composition	activation energy of diffusion (measured) [eV]
NiTi (Pm-3m, CsCl type, low H concentration, for H)	0.48
SiO2 (amorphous, film, Ga2O3 vapour source, H2+N2, for Ga, 1373 to 1523 K)	4.17
SiO2 (amorphous, film, buried oxide of bonded and etched-back SOI wafer, for Fe, 1173 to 1323 K)	2.8
NaAlSi3O8 (for O, 623 to 1073 K)	0.92
Fe (Fm-3m, γ, for Fe)	2.9054
ZrCr2H4.2 (hexagonal Laves, for H)	0.29
SiC (for Al)	4.9
CoO (for O, 1450 to 1830 K)	4.12